Experimental results

formula	activation energy of ionic conduction (experimental) [eV]
LaF3 (tysonite, extrinsic, for F, in the basal plane, 300 to 415 K)	0.46
SiO2 (amorphous, film, drift mobility of mobile ions in thermal oxide, for K)	1.1
Li0.5La0.5TiO3 (amorphous, film, PLD on Ag substrate, for Li)	0.35
MgO (Fm-3m, rock salt, partial Mg-ion conductivity, for Mg, 1373 to 1578 K)	2.2